Experiments find that Na2Ca3B5O8(OH)2(SO4)2Cl (heidornite) has a monoclinic angle β of 93.5 °.
Experiment gives NiP2 (NiP2 type, monoclinic, in Ni-P-Sn sample annealed at 200 °C) a monoclinic angle β of 126.23 °.
Experiments find that Na6B18Se17 (293 K) has a monoclinic angle β of 91.35 °.
Experiments find that V2.724S4 (V3S4 type, I2/m setting, V-deficient V3S4) has a monoclinic angle β of 91.78 °.
Experiment gives Pr4Ni2Ti3Si4O22 a monoclinic angle β of 113.34 °.
Experiments find that Na2Be2Si6O15(H2O) (eudidymite) has a monoclinic angle β of 103.7 °.
Experiments find that CaMgAsO4F (tilasite) has a monoclinic angle β of 121 °.
Experiments find that Yb2O2SO4 (powder) has a monoclinic angle β of 107.52 °.
Experiments find that LiOH(H2O) has a monoclinic angle β of 110.18 °.
Experiments find that Pb8Al4(Si8O20)(SO4)2(CO3)4(OH)8 (kegelite, monoclinic) has a monoclinic angle β of 91 °.
Experiment gives SrMn8O16 (strontiomelane, P21/n setting) a monoclinic angle β of 90.64 °.
Experiment gives UO2.37 (monoclinic, synthesised at 30-40 kbar) a monoclinic angle β of 90.29 °.
Experiment gives MnNa3P3O10(H2O)12 a monoclinic angle β of 90 °.
Experiment gives Cu3Bi5S9 (Phase D, monoclinic) a monoclinic angle β of 99.4 °.
Experiment gives Tl2Te3 (monoclinic) a monoclinic angle β of 133.16 °.
Experiments find that SrNb2O6 has a monoclinic angle β of 90.36 °.